Reported measurements

According to lab measurements, FeC0.076 (Fm-3m, austenite, vs alpha-Fe at room temperature; Fe with one nearest C (ordered-model fit), for Fe) has an isomer shift of 0.01 mm/s.